{"formula": "NaFePO4 (marićite)", "source": "measured", "unit cell": "a = 6.87 Å, b = 8.99 Å, c = 5.05 Å"}
{"formula": "Se (γ, hexagonal)", "source": "measured", "unit cell": "a = 4.36 Å"}
{"formula": "RbV(HPO4)2 (β)", "source": "measured", "unit cell": "a = 5.21 Å, b = 8.79 Å, c = 14.33 Å"}
{"formula": "Mg8Si12O30(OH)4(H2O)12 (powder, sepiolite)", "source": "measured", "unit cell": "a = 13.4 Å, b = 26.8 Å, c = 5.28 Å"}
{"formula": "AgLa5Se8 (I-43d, cubic, Th3P4 type)", "source": "measured", "unit cell": "a = 9.03 Å"}
{"formula": "HBr (III, 100 K)", "source": "measured", "unit cell": "a = 5.55 Å, b = 5.65 Å, c = 6.09 Å"}
{"formula": "Ni3(Cr(CN)6)2(H2O)6 (powder)", "source": "measured", "unit cell": "a = 10.35 Å"}
{"formula": "Gd4Si3S12 (monoclinic)", "source": "measured", "unit cell": "a = 9.87 Å, b = 11 Å, c = 16.46 Å"}
{"formula": "CuBr2 (CuBr2 type, monoclinic)", "source": "measured", "unit cell": "a = 7.18 Å, b = 3.46 Å, c = 7.14 Å"}
{"formula": "Ag2S (β, bcc sulfur sublattice, high-temperature phase, above 453 K)", "source": "measured", "unit cell": "a = 4.88 Å"}
{"formula": "MgCo2O4 (Fd-3m, spinel)", "source": "measured", "unit cell": "a = 8.11 Å"}
{"formula": "Ca2Y3(SiO4)2(PO4)O (apatite)", "source": "measured", "unit cell": "a = 9.36 Å, c = 6.82 Å"}
{"formula": "KCN (cP12)", "source": "measured", "unit cell": "a = 6.52 Å"}
{"formula": "TaFeTe4 (α, 95 K)", "source": "measured", "unit cell": "a = 12.41 Å, b = 3.63 Å, c = 13.92 Å"}
{"formula": "Ba5Fe9S18 (P4/ncc)", "source": "measured", "unit cell": "a = 7.78 Å, c = 49.86 Å"}
{"formula": "WP (powder, MnP type (B31))", "source": "measured", "unit cell": "a = 6.22 Å, b = 5.72 Å, c = 3.24 Å"}
{"formula": "CuCr2Se3Br (Fd-3m, spinel)", "source": "measured", "unit cell": "a = 10.42 Å"}
{"formula": "Rh0.6Sn0.4 (P63/mmc, NiAs type, NiAs-type RhSn phase at 40 at.% Sn)", "source": "measured", "unit cell": "a = 4.34 Å, c = 5.55 Å"}
{"formula": "La0.67Ba0.22Sr0.11Mn0.9Fe0.1O3 (powder, orthorhombic perovskite, 298 K)", "source": "measured", "unit cell": "a = 5.5 Å, b = 7.79 Å, c = 5.54 Å"}
{"formula": "AgFe2S3 (sternbergite)", "source": "measured", "unit cell": "a = 6.61 Å, b = 11.64 Å, c = 12.67 Å"}
{"formula": "NaCaB5O9(H2O)8 (ulexite)", "source": "measured", "unit cell": "a = 8.8 Å, b = 12.86 Å, c = 6.67 Å"}
{"formula": "DyMo6Se8 (R-3, rhombohedral, hexagonal axes)", "source": "measured", "unit cell": "a = 9.42 Å, c = 11.76 Å"}
{"formula": "N2 (Pa-3, α-N)", "source": "measured", "unit cell": "a = 5.66 Å"}
{"formula": "Fe10C (I4/mmm)", "source": "measured", "unit cell": "a = 2.85 Å, c = 2.98 Å"}
{"formula": "Tl2Ba2CuO6 (tetragonal)", "source": "measured", "unit cell": "a = 3.87 Å, c = 23.24 Å"}
{"formula": "FeS (α')", "source": "measured", "unit cell": "a = 5.95 Å, c = 11.72 Å"}
{"formula": "Ca2Mn2Si4O11(OH)4(H2O)2 (ruizite)", "source": "measured", "unit cell": "a = 9.06 Å, b = 6.17 Å, c = 11.98 Å"}
{"formula": "BaPd2P2 (P4/mmm, powder, CeMg2Si2 type)", "source": "measured", "unit cell": "a = 4.26 Å, c = 5.65 Å"}
{"formula": "MgTi2O5 (pseudobrookite type, Bbmm setting, quenched from 973 K)", "source": "measured", "unit cell": "a = 9.73 Å, b = 10.01 Å, c = 3.74 Å"}
{"formula": "Cu3As (I-43d, cubic, domeykite)", "source": "measured", "unit cell": "a = 9.59 Å"}
{"formula": "CuCd3 (hexagonal)", "source": "measured", "unit cell": "a = 8.11 Å, c = 8.76 Å"}
{"formula": "CuFe2S3 (cubanite, 298 K)", "source": "measured", "unit cell": "a = 6.46 Å, b = 11.12 Å, c = 6.23 Å"}